LiTaO3 (linear term of fit about 25 C, sample with Curie temperature 601 C, along c, 298 K) | experimental | linear thermal expansion coefficient 2.2 10⁻⁶/K
Ga2O3 (β, along [100], 650 K) | experimental | linear thermal expansion coefficient 4.85 10⁻⁶/K
Pt (293 K) | experimental | linear thermal expansion coefficient 8.88 10⁻⁶/K
Pt (273 to 1073 K) | experimental | linear thermal expansion coefficient 9.9 10⁻⁶/K
Cr (approximate, 273 to 1173 K) | experimental | linear thermal expansion coefficient 11 10⁻⁶/K
Ga2O3 (β, along [010], 298 K) | experimental | linear thermal expansion coefficient 6.27 10⁻⁶/K
CeO2 (ceramic, typical insulator ceramic, 298 to 573 K) | experimental | linear thermal expansion coefficient 10 10⁻⁶/K
Li0.05Mg2Al4.05Si4.95O18 (hexagonal cordierite (indialite structure), along a, 298 to 1083 K) | experimental | linear thermal expansion coefficient 3.52 10⁻⁶/K
Si3N4 (β, along a, 273 to 1273 K) | experimental | linear thermal expansion coefficient 3.23 10⁻⁶/K
Cu (800 K) | experimental | linear thermal expansion coefficient 20.3 10⁻⁶/K
YB12 (300 to 1300 K) | experimental | linear thermal expansion coefficient 5.2 10⁻⁶/K
Si (Fd-3m, diamond, 300 K) | experimental | linear thermal expansion coefficient 2.56 10⁻⁶/K